composition	Schottky barrier for electrons (experimental) [eV]
Si (n-type, highest reported value, with HfSi)	0.53
Si (n-type, phosphorus-doped, sample with grain boundaries and dislocations, with Au)	0.75
SrTiO3 (Nb-doped, 0.01 wt%, with SrRuO3, 298 K)	1.35
Ge (n-type; average where reported values spread, with Rh, 300 K)	0.4
Si (n-type, low doping, with TiSi2)	0.61
InSb (n-type, approximate, very sensitive to etch, with Au, 77 K)	0.08
GaAs ((100) face, epitaxial Al by MBE, As-stabilized surface, with Al)	0.66
CdS ((10-10) face, EF below conduction band at interface, UHV-cleaved surface, with Au)	0.8
GaAs (film, 1e+16 carriers per cm³, MOCVD-grown GaAs, metal deposited in UHV, with Rh)	0.89
Si ((111) face, thin interfacial oxide, Pt electrodeposited in accumulation at -0.6 V (SCE), with Pt)	0.755
Al2O3 (film, interface of oxide with parent Al electrode, with Al)	1.49
Si (n-type, with TiSi2)	0.6
Si (n-type, approximate, with Al)	0.7
GaAs (n-type, with Mn)	0.81
Si (n-type, amorphous alloy contact, annealed 500 C 30 min, with Mo30Ni70)	0.63
InP ((100) face, n-type, chemically etched surface, Au/Ti contact, with Ti, 300 K)	0.42